Q: What melting point has been measured for Se (gray)?
A: 490.6 K.